Nd2FeB3 | experimental | Curie temperature 64 K
Gd5Si1.72Ge2.28 | experimental | Curie temperature 247 K